Reported measurements

Fe (bcc, interstitial solute, for C) by measurement -> diffusion prefactor D0 0.02 cm²/s